| Crystal | Eg (eV) |
|---|---|
| Co₂Nb | 0 |
| NbMg₂ | 0 |
| Nb₃B₄ | 0 |
| Nb₃Au | 0 |